The band gap is 3.0 eV for Ba3GeS5 and 1.07 eV for Cs2ZnGe3Te8.